{"formula": "Ag0.429Mg0.571 (Pm-3m, B2, for Ag, 773 to 873 K)", "source": "lab-measured", "activation energy of diffusion [kcal/mol]": 29}
{"formula": "SiO2 (amorphous, oxygen gas diffusion, for O, 1123 to 1523 K)", "source": "lab-measured", "activation energy of diffusion [kcal/mol]": 29}
{"formula": "Cu0.785Ni0.215 (polycrystal, for Ni, 1133 to 1386 K)", "source": "lab-measured", "activation energy of diffusion [kcal/mol]": 50}
{"formula": "Al0.9785Zn0.0215 (polycrystal, for Zn, 613 to 893 K)", "source": "lab-measured", "activation energy of diffusion [kcal/mol]": 28}
{"formula": "Li (polycrystal, for Sn, 380 to 447 K)", "source": "lab-measured", "activation energy of diffusion [kcal/mol]": 15}
{"formula": "H2O (polycrystal, ice, volume diffusion in small-grained ice, approximate, for Cs)", "source": "lab-measured", "activation energy of diffusion [kcal/mol]": 8.8}
{"formula": "ZrO2 (monoclinic, spheres, 300 Torr oxygen, for O)", "source": "lab-measured", "activation energy of diffusion [kcal/mol]": 56}
{"formula": "Nb (polycrystal, for Fe, 1663 to 2373 K)", "source": "lab-measured", "activation energy of diffusion [kcal/mol]": 78}
{"formula": "Pb (high temperature, infinite dilution, for Ag)", "source": "lab-measured", "activation energy of diffusion [kcal/mol]": 14}
{"formula": "CoFe (polycrystal, α, for Fe, 1068 to 1218 K)", "source": "lab-measured", "activation energy of diffusion [kcal/mol]": 55}
{"formula": "Cu2O (polycrystal, for In, 1053 to 1323 K)", "source": "lab-measured", "activation energy of diffusion [kcal/mol]": 25}
{"formula": "Ti (Im-3m, β, for Mn, 1673 to 1923 K)", "source": "lab-measured", "activation energy of diffusion [kcal/mol]": 40}